CuBi2O4 has a 1.75 eV gap. How wide is the gap in CuSeO3? It's approximately 3.9 eV.